Experimental results

When MgCr0.64Fe1.36O4 (Fd-3m, ceramic, spinel, approximate) is measured, the Curie temperature is 160 °C.